[lab-measured] Na0.873K0.027Ba0.1Nb0.855Sb0.045Ti0.1O3 (ceramic, UV-visible): optical gap = 3.34 eV
[lab-measured] GeTe2 (film, cubic, annealed at 200 °C, crystallised, some Te-Te bonds, Tauc plot): optical gap = 0.7 eV
[lab-measured] AgBr (indirect exciton gap, excludes exciton binding energy, low temperature, optical absorption edge): optical gap = 2.68 eV
[lab-measured] AgGaS2 (film, chalcopyrite, nonstoichiometric polycrystalline film, composition Ag0.7GaS1.5, optical absorption): optical gap = 2.65 eV
[lab-measured] NiO (Fm-3m, film, NaCl structure, PLD film on quartz, UV-VIS/NIR absorption): optical gap = 3.5 eV
[lab-measured] SrSnO3 (film, Sb-doped, pulsed laser deposited): optical gap = 4.53 eV
[lab-measured] GaAs (approximate optical threshold, optical absorption, 298 K): optical gap = 1.45 eV
[lab-measured] SiC (F-43m, 3C, exciton energy gap, indirect, 2 to 8 K): optical gap = 2.39 eV
[lab-measured] GeSe2 (amorphous, film): optical gap = 2.15 eV
[lab-measured] V2O5 (approximate absorption edge from imaginary permittivity spectra): optical gap = 2.0 eV
[lab-measured] MoSe2 (monolayer): optical gap = 1.7 eV
[lab-measured] Si (amorphous, film, hydrogenated, 5-10% H): optical gap = 1.7 eV
[lab-measured] CaF2 (film, threshold electron energy for onset of energy loss, coincides with optical absorption edge, electron reflection drop): optical gap = 10.4 eV
[lab-measured] As2Te3 (amorphous): optical gap = 1.0 eV
[lab-measured] V2O5 (film, orthorhombic, direct forbidden fit, pulsed laser deposited at 220 °C, traces of lower vanadium oxides, transmission Tauc plot): optical gap = 2.53 eV
[lab-measured] CuGaSe2 (300 K): optical gap = 1.68 eV